Reported measurements

formula, source, superconducting temperature [K]
Pb1.2Mo6Se8 (Chevrel phase), measured, 3.9
"Bi1.55Pb0.45Sr2Ca2Cu3O10 (ceramic, 2223, zero resistance, nominal composition, minor 2212 and 2201 phases)", measured, 90
RhZr, measured, 2.7
NbC0.2N0.8, measured, 17.9
"Nb0.52Mo0.48 (Im-3m, bcc)", measured, 0.108
"La (P63/mmc, dhcp)", measured, 4.8
"La1.85Sr0.15CuO4 (K2NiF4 type, slightly oxygen deficient, highest value)", measured, 35
"Tl2Ba2Ca0.8Y0.2Cu1.88Co0.12O8 (ceramic, Tl-2212, nominal cations)", measured, 44
"SrTiO3 (perovskite, oxygen-deficient (reduced), highest for the system)", measured, 0.55
"PdTe2 (P-3m1, CdI2 type)", measured, 1.53
Sc0.7Y0.3Ni2B2C, measured, 14.5
"Ga0.7Pt0.3 (Fm-3m, C1)", measured, 2.9
La7Ni3, measured, 2.4
Bi2Sr2CuO6 (oxygen content 6±δ), measured, 8.5
Mo (amorphous), measured, 8.5
Y2FeC4 (Ibam), measured, 3.6
Th, measured, 1.368
"Hg (I4/mmm, β (body-centred tetragonal))", measured, 3.95
"Nb3Ge (Pm-3n, A15, highest reported value)", measured, 23.5
Zr (amorphous), measured, 3.5
"YBa2Cu4O8 (nominal formula, oxygen content variable)", measured, 80
U0.9848Sc0.0152Be13, measured, 0.7
"La1.6Sr0.2Eu0.2CuO4 (tetragonal, resistive midpoint)", measured, 21
La (α), measured, 4.6
YBa2Cu3O7, measured, 89.5
Ir2Ga9, measured, 2.2
YBa2Cu3O6.7 (Y123), measured, 60
"(PbSe)1.14NbSe2 (misfit layer, monolayer NbSe2)", measured, 2.05
HgIn, measured, 3.16
CdCNi3 (antiperovskite), measured, 3
"Hg (β, body-centred tetragonal, pressure-induced structure)", measured, 3.949
La2CuO4.08, measured, 38